Reported measurements

Experiments find that Sb2O3 has a melting point of 656 °C.
Experiments find that EuF2 (cubic, approximate) has a melting point of 1380 °C.
Experiments find that Al2O3 (ceramic, 99.5% alumina) has a melting point of 2072 °C.
Experiments find that Nd2O3 has a melting point of 2212 °C.
Experiments find that MgAl1.8O3.7 (spinel) has a melting point of 2135 °C.
Experiment gives Fe0.48Al0.52 (Pm-3m, B2) a melting point of 1250 °C.
Experiment gives CaCrO4 (approximate) a melting point of 1000 °C.
Experiments find that Nd1.5Ba1.5Cu3O7 (incongruent (peritectic), DTA peak, in 100% O2, oxygen content 7-delta) has a melting point of 1112 °C.
Experiments find that RbCrCl3 has a melting point of 606 °C.
Experiment gives PdAl3 (approximate) a melting point of 785 °C.
Experiments find that KBe2F5 (α) has a melting point of 350 °C.
Experiment gives NiCl2 (sublimation point 985 C) a melting point of 1031 °C.